HfC0.90 (83 K) by measurement -> unit cell a = 4.63 Å
Nb3Ge (Pm-3n, A15, unirradiated, as-deposited, partially disordered) by measurement -> unit cell a = 5.14 Å